Experimental results

As measured, Sn (β, tetragonal, for Sn, along c) is found to have an activation energy of diffusion of 25.6 kcal/mol.